Measured properties

[experimental] SiO2 (amorphous, fused silica, fiber): Young's modulus = 69 GPa